Values from experiment

Researchers measured NaF (Fm-3m, rocksalt, 395 K) and found that its thermal conductivity is 13 W/(m K).
Researchers measured Ni (nominal value, 300 K) and found that its thermal conductivity is 92 W/(m K).
Researchers measured Ni (298 K) and found that its thermal conductivity is 79.6 W/(m K).
Researchers measured Bi2Te3 (heavily doped thermoelectric material, total conductivity, 400 K) and found that its thermal conductivity is 1.63 W/(m K).
Researchers measured NbC (Fm-3m, NaCl type) and found that its thermal conductivity is 11.25 W/(m K).
Researchers measured Ni3Sn4 (293 K) and found that its thermal conductivity is 19.6 W/(m K).
Researchers measured PbSe (lattice part, 298 K) and found that its thermal conductivity is 1.3 W/(m K).
When NbB2 (P6/mmm, C32, hexagonal) is measured, the thermal conductivity is 17 W/(m K).